In the laboratory, Ta2AlC (211 MAX phase, 1300 K) shows a thermal conductivity of 26 W/(m K).
According to lab measurements, Cu (polycrystal, annealed electrolytic tough pitch copper, 298 K) has a thermal conductivity of 391 W/(m K).
According to lab measurements, ZrO2 (cubic, 373 K) has a thermal conductivity of 1.97 W/(m K).
According to lab measurements, Se (along c, 300 K) has a thermal conductivity of 4 W/(m K).
In the laboratory, Au0.504Ag0.496 (approximate, composition from weight percent, 77 K) shows a thermal conductivity of 24 W/(m K).
According to lab measurements, C (Fd-3m, diamond, type I, 0.1-0.2% nitrogen, 293 K) has a thermal conductivity of 900 W/(m K).
According to lab measurements, Al (99.5% purity, 273 to 373 K) has a thermal conductivity of 235 W/(m K).
In the laboratory, Lu3Al5O12 (298 K) shows a thermal conductivity of 8.3 W/(m K).
In the laboratory, MgAl2O4 (spinel, 1273 K) shows a thermal conductivity of 5.44 W/(m K).
According to lab measurements, MgO (single crystal or low-porosity sintered, 673 K) has a thermal conductivity of 16.3 W/(m K).
According to lab measurements, TiO1.04 (1073 K) has a thermal conductivity of 8.4 W/(m K).
According to lab measurements, LiYb0.25Y0.75F4 (along a, 298 K) has a thermal conductivity of 2.68 W/(m K).
In the laboratory, Nb (273 to 373 K) shows a thermal conductivity of 58.6 W/(m K).
In the laboratory, Mg3Sb2 (lattice part, melted in Ta tubes, 298 K) shows a thermal conductivity of 2.08 W/(m K).
According to lab measurements, Cu0.581Ni0.419 (173 K) has a thermal conductivity of 20.934 W/(m K).
According to lab measurements, LiIO3 (α, in the basal plane) has a thermal conductivity of 1.27 W/(m K).